{"formula": "Pb3(VO4)2", "source": "measured", "monoclinic angle β [°]": 111.81}
{"formula": "BaZn(SeO3)2 (monoclinic)", "source": "measured", "monoclinic angle β [°]": 96.671}
{"formula": "(NH4)2Te4O9", "source": "measured", "monoclinic angle β [°]": 117.3}
{"formula": "Cu10.4Bi12.6S24 (cuprobismutite, synthetic)", "source": "measured", "monoclinic angle β [°]": 100.2}